Reported measurements

According to lab measurements, Dy (hexagonal) has a unit cell of a = 3.592 Å, c = 5.655 Å.

In the laboratory, KAlSi2O6 (I41/a, leucite) shows a unit cell of a = 13 Å, c = 13.8 Å.

In the laboratory, Ag2BaGeS4 (tetragonal) shows a unit cell of c = 8.017 Å.

In the laboratory, SmCo2.5Ga2.5 (HoNi2.6Ga2.4 type) shows a unit cell of a = 8.885 Å, c = 4.087 Å.

In the laboratory, SnO (romarchite) shows a unit cell of a = 3.79 Å, c = 4.83 Å.

In the laboratory, SrEr2S4 (I-43d, powder, Th3P4 type) shows a unit cell of a = 8.457 Å.

In the laboratory, Ti4AlN3 (413 MAX phase) shows a unit cell of a = 2.99 Å, c = 23.37 Å.

According to lab measurements, GeO2 (low-quartz structure, hexagonal) has a unit cell of a = 4.97 Å, c = 5.65 Å.

In the laboratory, IrTe2 (P-3m1, CdI2 type) shows a unit cell of a = 3.93 Å.

In the laboratory, VSe (P63/mmc, NiAs type, 298 K) shows a unit cell of a = 3.66 Å, c = 5.95 Å.

In the laboratory, SiO2 (tridymite, triclinic pseudo-orthorhombic PO-n, F1 cell, all angles 90 deg) shows a unit cell of a = 9.932 Å, b = 17.216 Å, c = 81.864 Å.

In the laboratory, Mg3Bi2 shows a unit cell of a = 4.64 Å, c = 7.4 Å.

According to lab measurements, CeRh2 (Fd-3m, MgCu2 type, from Ce-rich alloy) has a unit cell of a = 7.547 Å.

In the laboratory, RuTi (Pm-3m, B2) shows a unit cell of a = 3.067 Å.

In the laboratory, As (orthorhombic, black phosphorus type) shows a unit cell of a = 3.65 Å.

In the laboratory, HoCo3B2 (P6/mmm, 298 K) shows a unit cell of c = 3.026 Å.

In the laboratory, SiC (P63mc, 2H wurtzite) shows a unit cell of a = 3.079 Å, c = 5.053 Å.

In the laboratory, InAlZn4O7 (P63/mmc, (1,4)-type) shows a unit cell of a = 3.277 Å, c = 32.72 Å.

According to lab measurements, EuS (Fm-3m, rock salt) has a unit cell of a = 5.969 Å.

In the laboratory, KPt4Si4 (I4/mcm, tetragonal) shows a unit cell of a = 8.373 Å, c = 4.592 Å.

In the laboratory, HgBa2CaCu2O6 (Hg-1212) shows a unit cell of a = 3.86 Å, c = 12.6 Å.

In the laboratory, CuMn0.94Al0.06O2 (powder, crednerite) shows a unit cell of a = 5.536 Å.

In the laboratory, CaMnSiO4 (glaucochroite, olivine type, slag crystals, slightly off-stoichiometric with minor Mg) shows a unit cell of a = 4.94 Å, b = 11.18 Å, c = 6.52 Å.

According to lab measurements, Mn2GeTe4 (orthorhombic) has a unit cell of a = 13.95 Å.

According to lab measurements, NaNbO3 (perovskite, above 640 C, 923 K) has a unit cell of a = 3.94 Å.

According to lab measurements, Ag2CdGeS4 (orthorhombic, Pmn2_1) has a unit cell of c = 6.587 Å.

According to lab measurements, Li3P7 has a unit cell of a = 9.742 Å, b = 10.535 Å, c = 7.596 Å.

According to lab measurements, Th(WO4)2 (hexagonal) has a unit cell of a = 17.61 Å, c = 6.259 Å.

According to lab measurements, K2SeO4 (H1_6 type) has a unit cell of a = 6.02 Å, b = 10.4 Å, c = 7.6 Å.

In the laboratory, H2V3O8 (powder, Pnam setting) shows a unit cell of a = 16.93 Å, b = 9.359 Å, c = 3.644 Å.

According to lab measurements, La0.8Sr0.2FeO3 (powder, orthorhombic perovskite) has a unit cell of a = 5.551 Å, b = 7.865 Å, c = 5.544 Å.

In the laboratory, TmTc2 (P63/mmc, MgZn2 type (C14)) shows a unit cell of a = 5.334 Å, c = 8.775 Å.